Values from experiment

compound, source, microindentation hardness [kgf/mm²]
"Co3B (Pnma, polycrystal, Fe3C type, 50 g load, approximate value, annealed cast alloy)", measured, 1145
"TiO2 (P42/mnm, rutile, natural mineral, mean value)", measured, 1139
ZrB2 (hexagonal), measured, 2200
TaC0.60 (γ), measured, 1111
YC2 (tetragonal), measured, 700
"Fe0.94Ge0.06 (α solid solution, heat treated at 1000 C)", measured, 175
"Cr7C3 (P31c, hexagonal, 50 g load)", measured, 2200
CdGeP2, measured, 850